Measured properties

Measurements on SrTiO3 (Pm-3m, polycrystal, cubic perovskite, Ti 2p3/2, main fitted peak, before Ar+ etching, for Ti, 298 K) yield a core-level binding energy of 457.88 eV.

Measurements on Cu2ZnSnS4 (film, 3d3/2, for Sn) yield a core-level binding energy of 495.3 eV.

By experiment, one obtains for KI (3d5/2, for I) a core-level binding energy of 618.9 eV.

By experiment, one obtains for AlF3 (powder, η, Al 2p, main species, charge reference C 1s 285 eV, for Al) a core-level binding energy of 78.3 eV.

Measurements on As (L3 (2p3/2), for As) yield a core-level binding energy of 1323 eV.

By experiment, one obtains for K2PtCl4 (Pt 4f7/2, for Pt) a core-level binding energy of 73.1 eV.

By experiment, one obtains for AlF3 (β, F 1s, for F) a core-level binding energy of 687.9 eV.

By experiment, one obtains for Ga (3p3/2, for Ga) a core-level binding energy of 103 eV.

Measurements on Au (4d5/2, for Au) yield a core-level binding energy of 335.2 eV.

By experiment, one obtains for Bi2Ti2O7 (4f7/2, for Bi) a core-level binding energy of 159.9 eV.

Measurements on V2O5 (powder, O 1s, for O) yield a core-level binding energy of 531.5 eV.

Measurements on V (2s, for V) yield a core-level binding energy of 626.6 eV.

By experiment, one obtains for PdBr2 (3d5/2, for Pd) a core-level binding energy of 337.3 eV.

By experiment, one obtains for TaC (4f5/2, for Ta) a core-level binding energy of 25.53 eV.

By experiment, one obtains for Ir (4f5/2, for Ir) a core-level binding energy of 63.7 eV.

Measurements on SiO2 (amorphous, film, 2p, P-implanted oxide, annealed in O2 at 1100 C, for P) yield a core-level binding energy of 134 eV.

By experiment, one obtains for NiO (1s, for O) a core-level binding energy of 529.4 eV.

Measurements on RuO4 (3d5/2, for Ru) yield a core-level binding energy of 283.3 eV.

Measurements on Y2O3 (1s, C 1s set at 284.9 eV, for O) yield a core-level binding energy of 529.3 eV.

By experiment, one obtains for Tl (4s1/2, for Tl) a core-level binding energy of 846 eV.

By experiment, one obtains for In2O3 (3d, for In) a core-level binding energy of 452.3 eV.

Measurements on Ra (5p3/2, for Ra) yield a core-level binding energy of 153 eV.

Measurements on V2O5 (2p3/2, for V) yield a core-level binding energy of 516.6 eV.

By experiment, one obtains for Na2SeO4 (Se 3d (3/2, 5/2 unresolved), for Se) a core-level binding energy of 60.8 eV.